Values from experiment

composition	Young's modulus (experimental) [GPa]
Mg (P63/mmc, hcp (A3))	45
SiC (bulk material, 1773 K)	280
TiC (ceramic, hot-pressed, 298 K)	450
Ba (Im-3m, bcc)	13
TaC (cubic)	510
Bi2Te2.7Se0.3 (polycrystal, ball milled and hot pressed)	39
Cu0.967Sn0.033 (polycrystal, α, annealed, 298 K)	117
Pu (monoclinic, 298 K)	94
Ir	528
AlN (amorphous, film, sputtered)	133
C (polycrystal, diamond, CVD, 293 K)	1050
Pd64Ni16P20 (amorphous)	93
Zn2Cu11	101
Cu (polycrystal, hard-drawn)	120
SiO2 (amorphous, silica glass)	70
Al (with 0.5% Fe, 0.4% Cu)	70
Au (99.9999% pure, stretched 5% then annealed 0.5 h at 300 C)	78
Cr3C2 (293 K)	373
Nb4AlC3 (413 MAX phase, perpendicular to basal planes, along c)	353
BeAl2O4 (chrysoberyl (alexandrite), Cr-doped laser crystal)	469
Al (99.5% purity)	69
Cu (polycrystal, random orientation)	119
Be (thin rod)	308
Ti0.615V0.385 (Im-3m, polycrystal, β (bcc), VRH average of measured single-crystal constants)	91
Ag (fcc)	76
Tb (polycrystal, 298 K)	57
Si (film, polysilicon, random grains)	160
Ti (α (hexagonal))	111
SiO2 (amorphous, vitreous silica, fibre)	72
W (298 K)	404
Mo (wire)	331
Lu3Al5O12 (ceramic)	300